Experimental results

Task: give the experimental result for AgCoF3 (Pm-3m, cubic perovskite).
Answer: unit cell a = 3.983 Å

Q: What unit cell has been measured for N2 (solid, 39 K)?
A: a = 4.04 Å, c = 6.6 Å.

Task: give the experimental result for Li0.5Fe2.5O4 (Fd-3m, spinel).
Answer: unit cell a = 8.313 Å

Q: What unit cell has been measured for CuHo3GeSe7 (hexagonal)?
A: a = 10.198 Å.

Task: give the experimental result for PtSi (MnP type (B31), Pbnm setting).
Answer: unit cell a = 5.932 Å, b = 5.595 Å, c = 3.603 Å

Task: give the experimental result for Au0.75Cd0.15Zn0.10 (powder, α1, faulted L1_2-type).
Answer: unit cell a = 4.071 Å, c = 4.113 Å

Q: What unit cell has been measured for MnTe (P63/mmc, α, NiAs type, 175 K)?
A: a = 4.13 Å, c = 6.672 Å.

Q: What unit cell has been measured for Lu (hexagonal)?
A: a = 3.51 Å, c = 5.56 Å.

Q: What unit cell has been measured for Au2Mn (I4/mmm, C11b)?
A: a = 3.359 Å, c = 8.746 Å.

Q: What unit cell has been measured for ThC2 (γ, cubic, high-temperature phase, stable above 1497 C)?
A: a = 5.808 Å.

Task: give the experimental result for LaGa2 (P6/mmm, AlB2 type).
Answer: unit cell a = 4.32 Å, c = 4.416 Å

Task: give the experimental result for Ba8Ni5.8Ge40.2 (Pm-3n, type-I clathrate, 298 K).
Answer: unit cell a = 10.678 Å

Task: give the experimental result for Na6Pb3(PS4)4 (α (trigonal)).
Answer: unit cell a = 19.453 Å, c = 6.172 Å

Task: give the experimental result for Tl3UF7 (cubic).
Answer: unit cell a = 9.434 Å

Q: What unit cell has been measured for Nb3Ge (Pm-3n, A15)?
A: a = 5.13 Å.

Q: What unit cell has been measured for CuBr (P63mc, wurtzite, 298 K)?
A: a = 4.06 Å, c = 6.66 Å.